{"formula": "Mo (477 K)", "source": "measured", "thermal conductivity [W/(m K)]": 125.7}
{"formula": "PuO2 (298 K)", "source": "measured", "thermal conductivity [W/(m K)]": 6.3}
{"formula": "Au (99.999%, annealed, 293 K)", "source": "measured", "thermal conductivity [W/(m K)]": 296.4}
{"formula": "Si3N4 (bulk material)", "source": "measured", "thermal conductivity [W/(m K)]": 30}
{"formula": "Y3Fe5O12 (along [100], 150 K)", "source": "measured", "thermal conductivity [W/(m K)]": 15}
{"formula": "TiO2 (P42/mnm, rutile, along c, 100 K)", "source": "measured", "thermal conductivity [W/(m K)]": 23.5}
{"formula": "SiC (ceramic, insulating substrate material)", "source": "measured", "thermal conductivity [W/(m K)]": 270}
{"formula": "Ti (hcp)", "source": "measured", "thermal conductivity [W/(m K)]": 21.9}
{"formula": "Ni0.78Cr0.22 (nominal binary alloy, composition converted from weight %, 673 K)", "source": "measured", "thermal conductivity [W/(m K)]": 18.9}
{"formula": "TiS2 (polycrystal, lattice part, textured bulk sample, in-plane (perpendicular to pressing direction), in the basal plane, 300 K)", "source": "measured", "thermal conductivity [W/(m K)]": 4.3}
{"formula": "Sn (β, 273.15 K)", "source": "measured", "thermal conductivity [W/(m K)]": 62.8}
{"formula": "TiN (film, 1373 K)", "source": "measured", "thermal conductivity [W/(m K)]": 26.4}
{"formula": "B4C (ceramic, dense, fine-grained, typical value, 1773 K)", "source": "measured", "thermal conductivity [W/(m K)]": 15}
{"formula": "UO2 (approximate value, 1273 K)", "source": "measured", "thermal conductivity [W/(m K)]": 3.4}
{"formula": "Cu (99.95% Cu, 293 K)", "source": "measured", "thermal conductivity [W/(m K)]": 391}
{"formula": "Hf3AlN (ceramic)", "source": "measured", "thermal conductivity [W/(m K)]": 11.7}
{"formula": "Mg2SiO4 (ceramic, forsterite, substrate ceramic, 298 K)", "source": "measured", "thermal conductivity [W/(m K)]": 3.35}
{"formula": "UO2 (ceramic, pellets, density 10.3-10.7 g/cm3, 2375 K)", "source": "measured", "thermal conductivity [W/(m K)]": 2.5}
{"formula": "BeO (ceramic, sintered, specific gravity 2.90, 673 K)", "source": "measured", "thermal conductivity [W/(m K)]": 83.7}
{"formula": "V", "source": "measured", "thermal conductivity [W/(m K)]": 26.9}
{"formula": "Sb2Te3 (p-type, total)", "source": "measured", "thermal conductivity [W/(m K)]": 4.2}
{"formula": "CuFeS2 (polycrystal, chalcopyrite, 298 K)", "source": "measured", "thermal conductivity [W/(m K)]": 8.19}
{"formula": "Be (I-70H grade, 298 K)", "source": "measured", "thermal conductivity [W/(m K)]": 216}
{"formula": "BeO (ceramic, sintered, 3.5% porosity, 473 K)", "source": "measured", "thermal conductivity [W/(m K)]": 155}